Laboratory data

Experiment gives Ca (sublimed calcium) a Young's modulus of 25.5 GPa.
Experiments find that SiC (polycrystal, CVD, average of commercial grades) has a Young's modulus of 450 GPa.
Experiments find that Fe (α (bcc), along [111]) has a Young's modulus of 290 GPa.
Experiment gives Si (film, undoped polysilicon, polished, 20 nm indentation depth, 298 K) a Young's modulus of 175 GPa.
Experiment gives SnTe (Fm-3m, NaCl type, along [100], 298 K) a Young's modulus of 109 GPa.
Experiment gives Si3N4 (ceramic, bulk density 3.31 g/cm3) a Young's modulus of 311 GPa.
Experiment gives Ti (P63/mmc, polycrystal, α, commercially pure, grade 3) a Young's modulus of 103.4 GPa.
Experiments find that Al2O3 (ceramic, 99.9% alumina, commercial grade) has a Young's modulus of 386 GPa.
Experiments find that Te (polycrystal) has a Young's modulus of 40 GPa.
Experiments find that Ba2YbAlO5 (298 K) has a Young's modulus of 109.4 GPa.
Experiment gives BN (ceramic, α, hot-pressed, along parallel to hot-pressing direction, 1273 K) a Young's modulus of 11.38 GPa.
Experiments find that BaTiO3 (ceramic, commercial ceramic, 298 K) has a Young's modulus of 118 GPa.
Experiments find that PbSe (from measured sound speeds, 300 K) has a Young's modulus of 65.2 GPa.
Experiments find that SiC (ceramic, insulating substrate material) has a Young's modulus of 420 GPa.
Experiments find that Cu (Fm-3m, fcc, along [100]) has a Young's modulus of 66.7 GPa.
Experiment gives Be (293 K) a Young's modulus of 287 GPa.
Experiment gives Nb50Ni50 (amorphous) a Young's modulus of 129.4 GPa.
Experiment gives NiAl (Pm-3m, B2 (CsCl type), along [111]) a Young's modulus of 270 GPa.
Experiments find that CaCO3 (aragonite) has a Young's modulus of 92.6 GPa.
Experiment gives MgAl2O4 (Fd-3m, ceramic, spinel, 1573 K) a Young's modulus of 139 GPa.
Experiments find that Cu (polycrystal, annealed) has a Young's modulus of 120 GPa.
Experiments find that SiC (ceramic, hot-pressed, SiC > 99%) has a Young's modulus of 420 GPa.
Experiment gives Mg (polycrystal, drawn) a Young's modulus of 41.8 GPa.
Experiments find that Ta has a Young's modulus of 181 GPa.
Experiment gives InP (F-43m, zincblende, along [011]) a Young's modulus of 91.7 GPa.
Experiments find that Zr (polycrystal, hcp, annealed, 298 K) has a Young's modulus of 89.2 GPa.
Experiment gives BN (ceramic, hexagonal, hot-pressed, anisotropic, parallel direction, 296 K) a Young's modulus of 85.91 GPa.
Experiments find that Fe (whisker) has a Young's modulus of 296 GPa.
Experiments find that NdPO4 (monazite) has a Young's modulus of 157 GPa.
Experiments find that PbS (polycrystal, cubic, polycrystal average from single-crystal data, 293 K) has a Young's modulus of 84 GPa.
Experiments find that Ni (unmagnetised, hard, 293 K) has a Young's modulus of 219.2 GPa.
Experiments find that Ru (298 K) has a Young's modulus of 469 GPa.